Values from experiment

## Al
Experimental results
bulk plasmon energy: 16 eV

## HgI2 (all valence electrons; loss function derived from optical spectra, not direct electron energy loss, in the basal plane)
Experimental results
bulk plasmon energy: 14 eV

## In2O3
Experimental results
bulk plasmon energy: 19 eV

## Na
Experimental results
bulk plasmon energy: 5.8 eV

## Ge (amorphous)
Experimental results
bulk plasmon energy: 16 eV

## BN (cubic)
Experimental results
bulk plasmon energy: 28 eV

## NaBr
Experimental results
bulk plasmon energy: 14 eV

## Er
Experimental results
bulk plasmon energy: 14 eV